Measurements on Ba(BrO3)2(H2O) (printed as specific gravity) yield a density of 3.99 g/cm³.

Measurements on ThS yield a density of 9.5 g/cm³.